{"formula": "SiO2 (amorphous, film, at 545.9 nm, thermally grown on silicon)", "source": "measured", "refractive index": 1.4613}
{"formula": "Pb5Cu4Cl10(OH)8(H2O)2 (at 589 nm, pseudoboleite, in the basal plane)", "source": "measured", "refractive index": 2.03}
{"formula": "ZnO (at 529 nm, hexagonal, in the basal plane)", "source": "measured", "refractive index": 2.031}
{"formula": "Al2SiO5 (at 589 nm, sillimanite, synthetic, greatest principal value)", "source": "measured", "refractive index": 1.677}
{"formula": "Li2SiO3 (at 589 nm, orthorhombic, greatest principal value)", "source": "measured", "refractive index": 1.604}
{"formula": "Al2O3 (ruby, red light, 0.05 wt% Cr2O3 doped, in the basal plane)", "source": "measured", "refractive index": 1.764}
{"formula": "GaP (at 653 nm)", "source": "measured", "refractive index": 3.295}
{"formula": "PbO2 (at 589 nm, plattnerite, in the basal plane)", "source": "measured", "refractive index": 2.3}
{"formula": "Ba6Ti2Nb8O30 (at 435.8 nm, tetragonal tungsten bronze, in the basal plane)", "source": "measured", "refractive index": 2.448}
{"formula": "Mo (film, at 633 nm, sputtered 300 nm film)", "source": "measured", "refractive index": 3.07}
{"formula": "MgF2 (polycrystal, at 1000 nm)", "source": "measured", "refractive index": 1.3778}
{"formula": "K4MnCl6 (at 589 nm, chloromanganokalite, mean index, natural mineral)", "source": "measured", "refractive index": 1.59}